Reported measurements

In the laboratory, Ho (conical ferromagnetic to helical antiferromagnetic transition) shows a Curie temperature of 19 K.